Laboratory data

formula & method & melting point [K] \\
\hline
RuAl (Pm-3m, B2) & experiment & 2333 \\
GaS (P63/mmc, hexagonal, layered, congruent) & experiment & 1233 \\